Table 5. Band gap of some solids
Material	Eg (eV)
Ba5Ta4O15	3.9
lithium metatantalate	4.7
copper(II) tantalate	2.4
copper tantalum selenide (Cu3TaSe4)	2.35